Task: give the experimental result for LaCl3 (hexagonal, in the basal plane, 82 K).
Answer: static permittivity 8.02

Q: What static permittivity has been measured for LiTaO3 (R3c, LiNbO3 type, at 1 kHz)?
A: 47.

Q: What static permittivity has been measured for BaTiO3 (polycrystal, randomly oriented crystals, low frequency, approximate, 298 K)?
A: 1200.

Task: give the experimental result for Al2O3 (R-3c, sapphire, 1 kHz to 1 GHz, along c, 773 K).
Answer: static permittivity 12.5